Values from experiment

Q: What refractive index has been measured for TiO2 (I41/amd, at 532 nm, anatase, bulk, along c, 298 K)?
A: 2.4.

Q: What refractive index has been measured for Na2ZrSi3O9(H2O)3 (at 589 nm, hilairite)?
A: 1.6.

Task: give the experimental result for BaCO3 (at 589 nm, witherite, greatest principal value).
Answer: refractive index 1.7

Task: give the experimental result for CaCO3 (at 589 nm, vaterite, along c).
Answer: refractive index 1.6